Measured properties

## Th (enthalpy of atomisation)
Experimental results
cohesive energy: 598 kJ/mol

## Cu (sublimation enthalpy)
Experimental results
cohesive energy: 339 kJ/mol

## Al
Experimental results
cohesive energy: 329.8 kJ/mol

## Cu (atomisation enthalpy at 298.15 K, 298 K)
Experimental results
cohesive energy: 338.3 kJ/mol

## C (graphite, enthalpy of sublimation)
Experimental results
cohesive energy: 716 kJ/mol

## Rb (sublimation enthalpy)
Experimental results
cohesive energy: 80 kJ/mol

## MgCO3 (298 K)
Experimental results
cohesive energy: 2707.7 kJ/mol

## Pt (enthalpy of atomization at 298 K, 298 K)
Experimental results
cohesive energy: 565.3 kJ/mol

## Tl (heat of atomization at 298 K, 298 K)
Experimental results
cohesive energy: 180 kJ/mol

## Sb (atomization enthalpy at 298 K, not 0 K, 298 K)
Experimental results
cohesive energy: 264.4 kJ/mol

## BeO (enthalpy of atomization)
Experimental results
cohesive energy: 1170 kJ/mol

## NaCl (0 K)
Experimental results
cohesive energy: 638.3 kJ/mol